formula	work function (measured) [eV]
Pr	3
Ce2S3 (1700 K)	4
W ((110) face)	5.1
W (Richardson value with A = 60 A/cm2K2)	4.5